Values from experiment

[measured] FeOOH (akaganeite, relative to Fe metal; doublet with splitting 0.55 mm/s, for Fe, 300 K): isomer shift = 0.37 mm/s
[measured] Np2S3 (relative to NpO2, for Np, 77 K): isomer shift = 35 mm/s
[measured] Cu2CoSnS4 (relative to BaSnO3 source, for Sn): isomer shift = 1.52 mm/s
[measured] Bi0.475Dy0.025Pb0.5Fe0.75Nb0.25O3 (P4mm, ceramic, tetragonal perovskite, against pure iron at 300 K; subspectrum S2, for Fe, 77 K): isomer shift = 0.517 mm/s
[measured] KSnF3 (against alpha-Sn, for Sn, 80 K): isomer shift = 1.02 mm/s
[measured] Fe0.05Ta0.95S2 (P-3m1, powder, 1T, relative to Fe metal, for Fe, 298 K): isomer shift = 0.56 mm/s
[measured] Fe9O3(Si6O17)(OH)5 (P21/c, deerite, vs alpha-Fe; Fe3+ doublet; natural sample, minor Mg, Al, for Fe, 295 K): isomer shift = 0.5 mm/s
[measured] FeO (relative to stainless steel, second-order Doppler shift included, for Fe): isomer shift = 1.24 mm/s
[measured] FeS2 (Pa-3, pyrite, relative to alpha-Fe, natural sample, for Fe, 110 K): isomer shift = 0.31 mm/s
[measured] FeTiNdO5 (4h site, relative to iron, for Fe): isomer shift = 0.43 mm/s
[measured] Fe9(PO4)O8 (Fe(2) octahedral Fe(III), relative to α-iron, fit model II, for Fe, 292 K): isomer shift = 0.46 mm/s
[measured] Cu2MnSnS4 (relative to BaSnO3 source, for Sn): isomer shift = 1.44 mm/s
[measured] KAu(CN)4(H2O) (against Pt source, for Au, 4.2 K): isomer shift = 4.75 mm/s
[measured] EuCu2 (153Eu 103-keV transition, relative to Eu2O3, for Eu, 4.2 K): isomer shift = 9.8 mm/s
[measured] Mg1.34Fe0.66SiO4 (Pnma, olivine, Fe2+ at M1 site, relative to room-temperature alpha-Fe; lunar olivine, for Fe, 542 K): isomer shift = 1.023 mm/s
[measured] Fe3B7O13Br (powder, boracite, site C, against Rh(57Co) source at 4.2 K, for Fe, 4.2 K): isomer shift = 1.03 mm/s
[measured] FeOOH (β, vs alpha-Fe; doublet with 61.4% of area, for Fe, 298 K): isomer shift = 0.38 mm/s
[measured] KSbF6 (relative to InSb, for Sb, 77 K): isomer shift = 12.3 mm/s
[measured] FeH (ε' (dhcp), against 57Co:Rh source at 4.2 K, cubic (c) site, for Fe, 4.2 K): isomer shift = 0.37 mm/s
[measured] Ag4Fe(CN)6 (relative to alpha-Fe, for Fe, 298 K): isomer shift = -0.12 mm/s
[measured] Be (dilute Au impurity in host (197Pt-doped), relative to Au metal, for Au, 4.2 K): isomer shift = 5.6 mm/s
[measured] Fe3Al0.5Si0.5 (relative to alpha-Fe; Fe with 4 Fe nearest neighbours (A,C site), for Fe, 298 K): isomer shift = 0.21 mm/s
[measured] TeF4 (relative to I-125 in Cu source, for Te): isomer shift = 0.4 mm/s
[measured] Fe0.8Si2 (α, relative to alpha-Fe at room temperature; component in mechanically alloyed powder, for Fe, 300 K): isomer shift = 0.23 mm/s